| composition | heat of adsorption [kJ/mol], lab-measured |
|---|---|
| Pt ((111) face, for CO) | 146 |
| Ir ((110) face, desorption energy, coverage much below 1, for Xe, 78 to 125 K) | 29 |
| W (dissociative chemisorption, for N2) | 397 |
| W (dissociative adsorption, for O2) | 770 |
| Ni (extrapolated to zero coverage, dissociative, sulfur adsorbed with H2 gas released, for H2S) | 250 |
| Cu (for H2) | 42 |
| Pt ((100) face, initial heat, one of two reported, surface structure not checked by LEED, for H2) | 102 |
| Pd ((111) face, initial heat, vanishing coverage, dissociative, for H2) | 88 |
| Au (for C2H4) | 88 |
| Pd ((100) face, initial heat, vanishing coverage, dissociative, for H2) | 102 |
| Pd (film, polycrystalline film, for O2) | 280 |
| CsCl (second-law, tracer amounts, for TeCl4) | 42 |
| Pd ((100) face, initial heat, for CO) | 163 |
| Rh (initial heat of chemisorption, for O2) | 419 |
| Al2O3 (linear CO on Lewis sites, average of two species, for CO, 180 to 350 K) | 21 |
| Nb (polycrystal, low coverage, for CO2, 298 K) | 626 |